Measured properties

By experiment, one obtains for GdB6 (cubic, theoretical density) a density of 5.32 g/cm³.
Measurements on Sr (Fm-3m, α, fcc, 293 K) yield a density of 2.6 g/cm³.
By experiment, one obtains for YAlO3 (Ce-doped scintillator) a density of 5.37 g/cm³.
By experiment, one obtains for La (dhcp, 297 K) a density of 6.146 g/cm³.
Measurements on NH4N(NO2)2 (solid) yield a density of 1.84 g/cm³.
By experiment, one obtains for KAlSi3O8 (orthoclase, specific gravity of mineral) a density of 2.57 g/cm³.
By experiment, one obtains for Ho2Si2O7 (powder, type E (orthorhombic), 293 K) a density of 5.69 g/cm³.
By experiment, one obtains for TiO2 a density of 4.1 g/cm³.
By experiment, one obtains for AlB12 (298 K) a density of 2.55 g/cm³.
By experiment, one obtains for FeCr2O4 (chromite) a density of 5.086 g/cm³.
By experiment, one obtains for LiBaF3 a density of 5.2 g/cm³.
By experiment, one obtains for K2O2 (orthorhombic) a density of 2.4 g/cm³.
Measurements on MgSiO3 (distorted perovskite) yield a density of 4.098 g/cm³.
Measurements on NbN (298 K) yield a density of 8.4 g/cm³.
Measurements on Na2CO3(H2O)10 (293 K) yield a density of 1.46 g/cm³.
By experiment, one obtains for UB4 (P4/mbm, D1e, calculated from X-ray lattice constants) a density of 9.38 g/cm³.
Measurements on Na3AlH6 yield a density of 1.45 g/cm³.
By experiment, one obtains for Al2O3 (ceramic, theoretical full density) a density of 3.99 g/cm³.
Measurements on Ni (initial density of shock-wave samples) yield a density of 8.86 g/cm³.
By experiment, one obtains for Cu2CdSnSe4 (tetragonal, experimental) a density of 5.75 g/cm³.
Measurements on MoSi2 (I4/mmm, tetragonal MoSi2 type) yield a density of 6.28 g/cm³.
Measurements on Mg3(AsO4)2(H2O)8 (hoernesite) yield a density of 2.6 g/cm³.
Measurements on AlAs (300 K) yield a density of 3.729 g/cm³.
By experiment, one obtains for Cr (whiskers) a density of 7.2 g/cm³.